formula, source, unit cell
"Mg2TiO4 (Fd-3m, polycrystal, spinel, slowly cooled from 1200 C)", experimental, a = 8.445 Å
Rb2CuFe(CN)6 (perovskite), experimental, a = 10 Å
FeSe2 (marcasite (C18) type), experimental, "a = 3.582 Å, b = 4.801 Å"
Pd, experimental, a = 3.89 Å
V2O5, experimental, "a = 11.51 Å, b = 4.376 Å, c = 3.568 Å"
"La0.8Ca0.2Cr0.78Co0.1Cu0.12O3 (powder, orthorhombic perovskite)", experimental, "a = 5.459 Å, b = 7.724 Å, c = 5.466 Å"
"Zn1.8Al1.47S4 (defect wurtzite, approximate composition, 298 K)", experimental, "a = 3.76 Å, c = 6.15 Å"
"Cu5FeS4 (cubic high-temperature form, phase stable above 228 C)", experimental, a = 5.5 Å
K2(UO2)2(Si2O5)3(H2O)4 (weeksite), experimental, "a = 7.106 Å, b = 17.9 Å, c = 7.087 Å"
PbAgSb3S6 (andorite), experimental, "a = 13.01 Å, b = 19.19 Å, c = 4.27 Å"
"LaNi2B2C (I4/mmm, 298 K)", experimental, a = 3.793 Å
CsVO3 (orthorhombic), experimental, b = 12.273 Å
HgSe, experimental, a = 6.084 Å
Cs4SnO4, experimental, "a = 11.808 Å, b = 7.282 Å, c = 11.667 Å"
LiFe0.5Mn0.5O2 (LiFeO2 structure), experimental, a = 4.184 Å
CoSe (NiAs type), experimental, "a = 3.621 Å, c = 5.289 Å"
ScMgAlO4 (R-3m), experimental, "a = 3.246 Å, c = 25.195 Å"
CdGa3CrS7 (tetragonal), experimental, "a = 9.3 Å, c = 6 Å"
"Co0.247Cr0.247Cu0.124Fe0.159Ni0.222 (polycrystal, fcc, dendrite phase in two-phase clad layer, local EDS composition)", experimental, a = 3.59 Å
RbSn2F5 (monoclinic), experimental, "a = 10.124 Å, b = 4.272 Å, c = 7.401 Å"
Sb2S3 (orthorhombic), experimental, c = 3.836 Å
MgO, experimental, a = 4.207 Å
"ZnAl2S4 (P63mc, wurtzite type, high-temperature form)", experimental, "a = 3.743 Å, c = 6.089 Å"
"Ca2Al(OH)7(H2O)3 (R-3c, C4AH13, trigonal)", experimental, "a = 5.73 Å, c = 47.16 Å"
PbGeS3 (monoclinic), experimental, a = 7.207 Å
"YbFeCuO4 (R-3m, (1,1)-type)", experimental, c = 24.1 Å
SiO2 (coesite), experimental, a = 7.136 Å
Co(H2O)6SiF6 (S6_1), experimental, "a = 9.33 Å, c = 9.72 Å"
"PtO2 (α, primitive hexagonal)", experimental, "a = 3.08 Å, c = 4.19 Å"
Gd2O2S (trigonal), experimental, "a = 3.851 Å, c = 6.667 Å"
"NaLaMgWO6 (P4/nmm, double perovskite, tetragonal subcell, basic cell of modulated structure)", experimental, "a = 5.516 Å, c = 7.876 Å"
"LiH (Fm-3m, rock-salt, deuteride, 6LiD isotopic composition, 298 K)", experimental, a = 4.07 Å